According to lab measurements, Ti50Be40Zr10 (amorphous, melt-spun type ribbon, absolute accuracy 15%, 300 K) has a resistivity of 251 μΩ cm. In the laboratory, C (graphite, along c, 293 K) shows a resistivity of 4000 μΩ cm. In the laboratory, CeSi (293 K) shows a resistivity of 127 μΩ cm. According to lab measurements, Ga (293 K) has a resistivity of 15 μΩ cm. In the laboratory, Fe (ingot, 99.9% purity) shows a resistivity of 11 μΩ cm. In the laboratory, W2C (hexagonal) shows a resistivity of 76 μΩ cm. In the laboratory, Fe0.813Al0.187 (293 K) shows a resistivity of 100 μΩ cm. According to lab measurements, W (273 K) has a resistivity of 5.3 μΩ cm. In the laboratory, Ir (electrical conductivity, 293 K) shows a resistivity of 4.9 μΩ cm. According to lab measurements, VB2 (film, deposited film, may depend on deposition, 293 K) has a resistivity of 16 μΩ cm. According to lab measurements, Cu0.973Sn0.027 (293 K) has a resistivity of 9.6 μΩ cm. According to lab measurements, Sn (film, electrodeposited from fluoborate bath, 298 K) has a resistivity of 11 μΩ cm. According to lab measurements, Al has a resistivity of 2.8 μΩ cm. According to lab measurements, Au0.850Ni0.150 has a resistivity of 13 μΩ cm. In the laboratory, Cu0.626Pd0.374 (polycrystal, 273 K) shows a resistivity of 28 μΩ cm. In the laboratory, Mo (polycrystal, 100 K) shows a resistivity of 0.86 μΩ cm.